formula, source, saturation moment per atom [μB]
"Ni0.93Ti0.07 (extrapolated to 0 K, 0 K)", measured, 0.33
TbCo4B, measured, 0.833